Experimental results

Li2O (298.15 K) | experimental | heat capacity 54.18 J/(mol K)
BaO2 (298.15 K) | experimental | heat capacity 67.3 J/(mol K)